Experiments find that GdB2 (hexagonal, theoretical density) has a density of 7.92 g/cm³. Experiment gives KCl (Fm-3m, cubic) a density of 1.987 g/cm³. Experiments find that BaC2 has a density of 3.9 g/cm³. Experiments find that Au0.85Ni0.15 has a density of 18.2 g/cm³. Experiments find that Al2SiO5 (andalusite, natural gem, from specific gravity) has a density of 3.18 g/cm³. Experiments find that Ag2S (acanthite) has a density of 7.3 g/cm³. Experiment gives SiO2 (quartz (rock crystal), trigonal) a density of 2.65 g/cm³. Experiment gives V (Im-3m, bcc, 298 K) a density of 5.96 g/cm³. Experiment gives Eu (Im-3m, bcc, calculated from cell dimensions) a density of 5.244 g/cm³. Experiment gives AlO(OH) (diaspore) a density of 3.39 g/cm³. Experiment gives BP (F-43m, zincblende) a density of 2.91 g/cm³. Experiment gives Al2O3 (corundum) a density of 3.988 g/cm³. Experiment gives FeCO3 (given as specific gravity) a density of 3.84 g/cm³. Experiment gives ErMnO3 (hexagonal) a density of 7.2 g/cm³. Experiment gives Se (red monoclinic, 293 K) a density of 4.48 g/cm³. Experiments find that Mn (near STP) has a density of 7.3 g/cm³.